Reported measurements

composition & method & unit cell \\
\hline
HgTm4S7 (tetragonal) & experiment & a = 11.09 Å, c = 8.38 Å \\
DyBa2Cu3O7 (nominal O7) & experiment & b = 3.89 Å \\
Rb2TcI6 (Fm-3m, K2PtCl6 type) & experiment & a = 11.3 Å \\
CuCrSnSe4 (Fd-3m, spinel) & experiment & a = 10.7 Å \\
La4Os6O19 (I23, La4Re6O19 type) & experiment & a = 9.05 Å \\
SrBi2Ta1.95W0.05O9 (ceramic, sintered at 1100 C) & experiment & a = 5.51 Å, b = 5.5 Å, c = 24.99 Å \\
LaBa2Cu3O7 (orthorhombic, as grown under 1 atm O2, oxygen content not determined, nominal formula) & experiment & a = 3.86 Å, b = 3.91 Å, c = 11.78 Å \\
Cu1.91S (hexagonal) & experiment & a = 11.36 Å, c = 13.51 Å \\
Cd10(AsO4)6Cl2 (apatite) & experiment & a = 10.04 Å \\
Tb0.75B6 (Pm-3m, CaB6 type) & experiment & a = 4.11 Å \\
As2Te3 & experiment & a = 14.4 Å \\
Fe (Fm-3m, γ, ccp, high-temperature phase) & experiment & a = 3.65 Å \\
LiAl11O17 (P63/mmc, β-alumina, ion-exchanged from Na β-alumina with about 25% excess soda) & experiment & a = 5.6 Å, c = 22.57 Å \\
Co2MnSi (Fm-3m, L21 full Heusler) & experiment & a = 5.66 Å \\
Ni2.07Mn0.93Ga (Fm-3m, polycrystal, austenite, L2_1, 350 K) & experiment & a = 5.83 Å \\
SiO2 (P63/mmc, tridymite (high form), 473 K) & experiment & a = 5.03 Å, c = 8.22 Å \\
HfS3 (ZrSe3 type) & experiment & c = 8.99 Å \\
NdInAu2 (Im-3m, powder, W type, disordered cubic subcell, annealed at 500 C) & experiment & a = 3.52 Å \\
CuSO4 (chalcocyanite) & experiment & a = 8.39 Å, b = 6.69 Å, c = 4.83 Å \\
Ni3GaSb (ε, hexagonal) & experiment & c = 5.09 Å \\
CeB4 (tetragonal) & experiment & a = 7.21 Å, c = 4.09 Å \\
Be (P63/mmc, hcp, 99.9% Be, 293 K) & experiment & a = 2.28 Å, c = 3.58 Å \\
Pr0.67Ba0.22Sr0.11MnO3 (powder, orthorhombic perovskite, Pnma, 298 K) & experiment & a = 5.52 Å, b = 7.74 Å, c = 5.48 Å \\
Cr3Rh (Pm-3n, A15) & experiment & a = 4.66 Å \\